Values from experiment

## Fe0.2Zr0.8V1.6P0.4O7 (cubic, nominal composition, oxygen vacancies likely, high-temperature range)
Measured results
linear thermal expansion coefficient: -2.61 10⁻⁶/K

## Er (273 to 373 K)
Measured results
linear thermal expansion coefficient: 10 10⁻⁶/K

## C (ceramic, graphite, 291 to 1255 K)
Measured results
linear thermal expansion coefficient: 3.96 10⁻⁶/K

## Tc (P63/mmc, hcp, along a)
Measured results
linear thermal expansion coefficient: 7.04 10⁻⁶/K